In the laboratory, Cu0.805Zn0.195 (polycrystal, 80 wt% Cu, 293 K) shows a resistivity of 5.19 μΩ cm.
According to lab measurements, Au0.982Pd0.018 (99 wt% Au, 300 K) has a resistivity of 2.91 μΩ cm.
According to lab measurements, Al (99.996% purity, 293 K) has a resistivity of 2.655 μΩ cm.
In the laboratory, Pb (drawn, 373 K) shows a resistivity of 27.7 μΩ cm.
In the laboratory, Th (fcc) shows a resistivity of 15.7 μΩ cm.
In the laboratory, W (2673 K) shows a resistivity of 82 μΩ cm.
According to lab measurements, Al (293 K) has a resistivity of 2.62 μΩ cm.
According to lab measurements, Ru (hcp, 293 K) has a resistivity of 7.4 μΩ cm.
In the laboratory, W (293 K) shows a resistivity of 5.75 μΩ cm.
According to lab measurements, Zn (293 K) has a resistivity of 5.99 μΩ cm.
According to lab measurements, TiB2 (hexagonal) has a resistivity of 7 μΩ cm.
According to lab measurements, Cu (annealed commercial-purity copper, IACS standard value, 293 K) has a resistivity of 1.7241 μΩ cm.
According to lab measurements, W (average value for heating conductor, 293 K) has a resistivity of 5.5 μΩ cm.
According to lab measurements, Ta (bcc, 293 K) has a resistivity of 12.2 μΩ cm.
According to lab measurements, Gd (298 K) has a resistivity of 130 μΩ cm.
According to lab measurements, W (bcc, 293 K) has a resistivity of 5.49 μΩ cm.